Experimental results

composition & method & monoclinic angle β [°] \\
\hline
Hg3Te2UCl6 (monoclinic) & experiment & 91.53 \\
CaZn2(PO4)2(H2O)2 (scholzite) & experiment & 90 \\